Values from experiment

Experiments find that MnO (Fm-3m, manganosite) has a microindentation hardness of 400 kgf/mm². Experiments find that Pd (film, electrodeposit on Ti, annealed 22 h at 850 C, 100 g load) has a microindentation hardness of 60 kgf/mm². Experiments find that YSi1.66 (load 40-50 g) has a microindentation hardness of 845 kgf/mm². Experiments find that YB6 (ceramic, load 100 g) has a microindentation hardness of 2575 kgf/mm².